| compound | hole mass [m_e], measured |
|---|---|
| InSb (F-43m, zincblende, heavy hole, along [111], 20 K) | 0.44 |
| GaSb (F-43m, zincblende, light holes, 300 K) | 0.06 |
| GaSb (F-43m, zincblende, light holes) | 0.052 |
| GaAs (density-of-states, 300 K) | 0.524 |
| Ge (Fd-3m, diamond, split-off, averaged) | 0.095 |
| P (black phosphorus, orthorhombic, cyclotron mass in the a-c plane, field along b) | 0.238 |
| C (Fd-3m, diamond, light holes, 300 K) | 0.3 |
| P (black phosphorus, orthorhombic, along zigzag) | 0.65 |
| HgTe (weighted average) | 0.4 |
| Ge (4 K) | 0.37 |
| Cu2O (cubic) | 0.5 |
| Si (diamond, heavy holes) | 0.54 |
| PbTe (curvature mass, multiple valence band maxima, transverse, 298 K) | 0.02 |
| Sn (α, zero-gap semiconductor, heavy holes) | 0.195 |
| GaAs (F-43m, zincblende, split-off, density-of-states, recommended value, 300 K) | 0.145 |
| InAs (density-of-states, 298 K) | 0.57 |